formula, source, thermal conductivity [W/(cm K)]
"MnSi (polycrystal, 1073 K)", lab-measured, 0.12
KCl (79 K), lab-measured, 0.37